Values from experiment

Experiments find that Ti2O3 (α, 298 K) has a formation enthalpy of -1520 kJ/mol. Experiment gives H3BO3 (P-1, sassolite, 298 K) a formation enthalpy of -1090 kJ/mol. Experiments find that TaB2 (hexagonal, 298 K) has a formation enthalpy of -209 kJ/mol. Experiment gives H3PO4 (298 K) a formation enthalpy of -1280 kJ/mol. Experiments find that ZrO2 has a formation enthalpy of -1080 kJ/mol. Experiments find that InCl2 (298 K) has a formation enthalpy of -363 kJ/mol. Experiment gives TiO2 (P42/mnm, rutile, internally consistent dataset, optimised value, 298 K) a formation enthalpy of -945 kJ/mol. Experiment gives RhSi a formation enthalpy of -122 kJ/mol. Experiment gives TaC (298 K) a formation enthalpy of -146 kJ/mol. Experiments find that Fe(OH)3 (crystalline, 298 K) has a formation enthalpy of -823 kJ/mol. Experiment gives Hf0.37H0.63 a formation enthalpy of -42 kJ/mol. Experiments find that WC (298 K) has a formation enthalpy of -40 kJ/mol. Experiments find that S (monoclinic, relative to rhombic sulfur, 298 K) has a formation enthalpy of 0.36 kJ/mol. Experiments find that NbN (298 K) has a formation enthalpy of -236 kJ/mol. Experiment gives TiCl2 (P-3m1, 298.15 K) a formation enthalpy of -516 kJ/mol. Experiment gives ZnCO3 (R-3c, smithsonite, 298.15 K) a formation enthalpy of -812 kJ/mol. Experiments find that Ag2SeO3 has a formation enthalpy of -365 kJ/mol. Experiment gives CaSO4(H2O)0.5 (β, fine crystals, 298 K) a formation enthalpy of -1570 kJ/mol. Experiments find that Na2O2 (298 K) has a formation enthalpy of -511 kJ/mol. Experiment gives LiI (298 K) a formation enthalpy of -271 kJ/mol. Experiments find that XeO3 (solid, 298 K) has a formation enthalpy of 402 kJ/mol. Experiment gives N2O5 (hexagonal, 298 K) a formation enthalpy of -43 kJ/mol. Experiments find that Mg(OH)2 (298 K) has a formation enthalpy of -924 kJ/mol. Experiments find that Sc2O3 has a formation enthalpy of -1910 kJ/mol.